CsHgGdSe₃
Band gap: 2.54 eV

Hg₂Ta₂O₇
Band gap: 1.8 eV

HgTlS₂
Band gap: 1.28 eV

holmia
Band gap: 5.3 eV

diholmium trisulfide
Band gap: 2.58 eV

HoMo₆Se₈
Band gap: 0 eV